Laboratory data

Researchers measured ScF3 (Pm-3m, cubic ReO3 type, 60 to 110 K) and found that its linear thermal expansion coefficient is -14 10⁻⁶/K.
When U3Si2 (P4/mbm, tetragonal, 298 to 1473 K) is measured, the linear thermal expansion coefficient is 15 10⁻⁶/K.
Researchers measured Fe0.44Rh0.56 (well-annealed, provisional recommended values, 293 K) and found that its linear thermal expansion coefficient is 9 10⁻⁶/K.
When Gd2SiO5 (along [100]) is measured, the linear thermal expansion coefficient is 4.8 10⁻⁶/K.
Researchers measured SiC (β (cubic), 573 K) and found that its linear thermal expansion coefficient is 4.5 10⁻⁶/K.
When ZrAl3 is measured, the linear thermal expansion coefficient is 12 10⁻⁶/K.
When LiI (100 to 200 K) is measured, the linear thermal expansion coefficient is 47 10⁻⁶/K.
When (Fe0.98Ni0.02)3C (polycrystal, cementite, mean from 293 K to Curie temperature, along b, 293 K) is measured, the linear thermal expansion coefficient is 4 10⁻⁶/K.
Researchers measured Ag (fcc) and found that its linear thermal expansion coefficient is 20 10⁻⁶/K.
When Ti (99.0% pure, 293 to 1144 K) is measured, the linear thermal expansion coefficient is 10 10⁻⁶/K.
Researchers measured MgCO3 (magnesite, along c, 297 to 773 K) and found that its linear thermal expansion coefficient is 23 10⁻⁶/K.
When Y3Fe5O12 is measured, the linear thermal expansion coefficient is 10 10⁻⁶/K.
When ScB2 (P6/mmm, AlB2 type, mean value, 293 to 1073 K) is measured, the linear thermal expansion coefficient is 9.5 10⁻⁶/K.
When Pd (Fm-3m, fcc, 773 K) is measured, the linear thermal expansion coefficient is 12 10⁻⁶/K.
When Cd (approximate, in the basal plane, 298 K) is measured, the linear thermal expansion coefficient is 20 10⁻⁶/K.
Researchers measured CdS (hexagonal, in the basal plane, 77 to 298 K) and found that its linear thermal expansion coefficient is 4 10⁻⁶/K.
Researchers measured SiC (373 to 2673 K) and found that its linear thermal expansion coefficient is 5.7 10⁻⁶/K.
When Si (223 to 373 K) is measured, the linear thermal expansion coefficient is 2.6 10⁻⁶/K.
When NaBr (100 to 600 K) is measured, the linear thermal expansion coefficient is 43 10⁻⁶/K.
Researchers measured Ag0.809In0.142Cd0.049 (fcc, 673 K) and found that its linear thermal expansion coefficient is 23 10⁻⁶/K.
When Mn1.57Co0.93Cu0.5O4 (spinel) is measured, the linear thermal expansion coefficient is 13 10⁻⁶/K.
Researchers measured Ni (>99% purity) and found that its linear thermal expansion coefficient is 13 10⁻⁶/K.
Researchers measured C (graphite, along a, 273 to 1273 K) and found that its linear thermal expansion coefficient is 1 10⁻⁶/K.
Researchers measured SiC (α, in the basal plane, 400 K) and found that its linear thermal expansion coefficient is 3.9 10⁻⁶/K.
When Ce0.8Sm0.2O1.9 (298 to 1173 K) is measured, the linear thermal expansion coefficient is 11 10⁻⁶/K.
When ZrO2 (monoclinic, 99.7% purity, along c, 293 to 1073 K) is measured, the linear thermal expansion coefficient is 14 10⁻⁶/K.
When Zn (293 to 373 K) is measured, the linear thermal expansion coefficient is 29 10⁻⁶/K.
Researchers measured Mg (polycrystal, hot-extruded, 0.05% porosity) and found that its linear thermal expansion coefficient is 29 10⁻⁶/K.
When Au (298 to 523 K) is measured, the linear thermal expansion coefficient is 14 10⁻⁶/K.
When Y2O3 (Ia-3, bixbyite) is measured, the linear thermal expansion coefficient is 7 10⁻⁶/K.
Researchers measured PbMoO4 (I41/a, along a) and found that its linear thermal expansion coefficient is 10 10⁻⁶/K.
When Y2BaCuO5 (in the basal plane, 293 to 679 K) is measured, the linear thermal expansion coefficient is 12 10⁻⁶/K.